composition & method & thermal conductivity [W/(m K)] \\
\hline
Ni (473 K) & experiment & 73.27 \\
SiC (n-type, 1e17 cm-3 nitrogen, along c, 80 K) & experiment & 4100 \\